Reported measurements

composition, source, unit cell
KFeSi3O8 (Fe-sanidine), experimental, "a = 8.689 Å, b = 13.12 Å, c = 7.319 Å"
"Lu2SiO5 (monoclinic, unique axis c setting)", experimental, "a = 14.34 Å, b = 10.31 Å, c = 6.69 Å"
K2MgCa2(SO4)4(H2O)2 (polyhalite), experimental, "a = 6.952 Å, b = 8.886 Å, c = 6.954 Å"
"In0.2Co4Sb12 (polycrystal, filled skutterudite, 298 K)", experimental, a = 9.053 Å
"C (C60 fullerite, fcc)", experimental, a = 14.17 Å
"C (film, graphene, epitaxial on Si-face SiC)", experimental, a = 2.49 Å
Sr3Al2P4 (monoclinic), experimental, "a = 13.146 Å, b = 10.176 Å, c = 6.657 Å"
"Ti2O3 (R-3c, corundum type, 450 K)", experimental, "a = 5.142 Å, c = 13.731 Å"
"CeCu2Ge2 (I4/mmm, CeAl2Ga2 type)", experimental, "a = 4.172 Å, c = 10.212 Å"
"Be (Im-3m, β, bcc, above 1270 C)", experimental, a = 2.551 Å
"CeFeGe3 (I4mm, BaNiSn3 type)", experimental, c = 9.954 Å
Pb2CoTeO6 (tetragonal), experimental, "a = 5.661 Å, c = 8.004 Å"